composition	activation energy of ionic conduction (measured) [kJ/mol]
Li10Ge0.5Sn0.5P2S12 (Li10GeP2S12 type, for Li)	24
Li1.3Al0.3Ti1.7(PO4)3 (for Li)	34
Ce0.9Ca0.1O1.9 (Fm-3m, fluorite, for O)	88
(CeO2)0.95(CaO)0.05 (Fm-3m, fluorite, for O)	80
Na0.5Cr0.5Ti0.5S2 (ceramic, P3, for Na)	34
Ce0.9Sr0.1O1.9 (10 mol% SrO doped, for O)	77
TlAl11O17 (β-alumina, approximate value, for Tl, in the basal plane)	35